Experimental results

## Tl2Mo6Se6 (P63/m, Tl2Mo6Se6 type)
Lab-measured results
unit cell: c = 4.5 Å

## Ba2YCu3O6.89 (orthorhombic)
Lab-measured results
unit cell: a = 3.88 Å, b = 3.812 Å, c = 11.626 Å

## Nd2O3 (P321)
Lab-measured results
unit cell: a = 3.831 Å, c = 5.999 Å

## Co7Hf (hexagonal, 298 K)
Lab-measured results
unit cell: a = 5.477 Å, c = 8.07 Å

## Mn1.577Fe1.423O4 (Fd-3m, spinel, 1523 K)
Lab-measured results
unit cell: a = 8.622 Å

## PrH1.39Te (powder, tetragonal, preliminary cell)
Lab-measured results
unit cell: a = 4.42 Å, c = 9.05 Å

## PuOs2 (P63/mmc, MgZn2 type)
Lab-measured results
unit cell: a = 5.34 Å, c = 8.68 Å

## Rh3Sn2 (P63/mmc, NiAs type, approximate composition, 41 to 44 wt% Sn)
Lab-measured results
unit cell: a = 4.331 Å, c = 5.542 Å

## GeAs2 (orthorhombic)
Lab-measured results
unit cell: b = 10.12 Å

## Ag2O (Pn-3m, C3 (cuprite type))
Lab-measured results
unit cell: a = 4.73 Å

## HgBa2CuO4 (tetragonal 1201)
Lab-measured results
unit cell: a = 3.86 Å, c = 9.5 Å

## Cu(IO3)(OH) (salesite)
Lab-measured results
unit cell: a = 10.794 Å, b = 6.708 Å, c = 4.781 Å